Measured properties

composition, source, melting point [K]
"Al2O3 (ceramic, commercial grade)", experimental, 2290
BaTiO3, experimental, 1880